composition & method & thermal conductivity [W/(m K)] \\
\hline
Gd3Sc2Ga3O12 (garnet, Nd-doped) & experiment & 4.86 \\
Yb (273 K) & experiment & 35.4 \\
As2Se3 (amorphous) & experiment & 0.205 \\
Al2O3 (R-3c, sapphire, extrapolated linearly from 321.8 K, 300 K) & experiment & 34.6 \\